Values from experiment

Experiment gives Mg3Hg (298 K) a formation enthalpy of -84.5 kJ/mol.
Experiment gives HgCl2 (orthorhombic, 298.15 K) a formation enthalpy of -225.9 kJ/mol.
Experiment gives Cu3SbS4 (298 K) a formation enthalpy of -200 kJ/mol.
Experiment gives Rb2WCl6 (298 K) a formation enthalpy of -1430 kJ/mol.
Experiments find that Cu(NO3)2 has a formation enthalpy of -310 kJ/mol.
Experiments find that Na2NpO4 (α, 298.15 K) has a formation enthalpy of -1763.8 kJ/mol.
Experiments find that HgO (red, 298.15 K) has a formation enthalpy of -90.8 kJ/mol.
Experiments find that UPb3 (Pm-3m, AuCu3 type, 298 K) has a formation enthalpy of -71.9 kJ/mol.